Reported measurements

formula, source, formation enthalpy [kcal/mol]
Al(OH)3, lab-measured, -297
In2Se3 (298 K), lab-measured, -78
MgSO4(H2O) (298 K), lab-measured, -380.4
"LaSn3 (Pm-3m, AuCu3 type)", lab-measured, -60.6
H2TeO3 (298 K), lab-measured, -145
SeO2 (298 K), lab-measured, -53.9
"Fe(OH)2 (precipitated, 298 K)", lab-measured, -135.8
Al(NO3)3(H2O)9 (298 K), lab-measured, -897.34
"RbI (Fm-3m, NaCl structure, 298 K)", lab-measured, -79
"Ta2O5 (orthorhombic, 298 K)", lab-measured, -489
"Y2O3 (Sc2O3 type, 298 K)", lab-measured, -455.4
CuSiO3(H2O) (dioptase), lab-measured, -324.8
ZrC (298.15 K), lab-measured, -47
"CaI2 (CdI2 type, 298 K)", lab-measured, -128
Mg(NH4)PO4(H2O)6, lab-measured, -881
Bi2O3 (298 K), lab-measured, -138